formula	work function (measured) [eV]
Ta	4.1
Ag (average over surfaces)	4.46
Nd2O3	2.3
Ni (film, before annealing, 77 K)	4.59
Mo2B5 (298 K)	3.71
Ta ((001) face)	4.15
Al (polycrystal)	4.19
ThS (Richardson value, A = 100 A/cm2K2)	3.4
Th (Richardson T^2 equation)	3.35
CaB6 (effective Richardson value)	2.9
ZrB2 (Richardson work function, 1700 to 1900 K)	3.67
Cr (Richardson value, extrapolated to 0 K)	4.6
Ge	4.85
Sn (polycrystal, β)	4.5
Pd	4.85
Pd (carefully out-gassed surface)	4.99
W ((100) face, assuming average tip work function 4.50 eV, 77 K)	4.7
W (polycrystal, foil, after flashing to 2300 C)	4.5
CaS (effective work function, 1113 to 1313 K)	2.61
Ba (polycrystal, flagged as not well substantiated)	2.7
Ag (solid)	4.06
InSb ((110) face, n-type)	4.75
CeB6 (approximate)	3
Ca12Al14O32 (C12A7 electride (C12A7:e-), approximate; surface mechanically polished in ultrahigh vacuum; extrapolated to zero bias and zero photocurrent)	2.4
Sn	4.5
HfO2 (activated, Richardson constant 0.49, 1500 to 1900 K)	2.81
Ag (film)	4.42
Ca (average over several experimental determinations)	2.8
W ((310) face, clean surface)	4.25
Al (approximate value)	4.25
GaP	4.7
Ce (mean of literature values)	2.7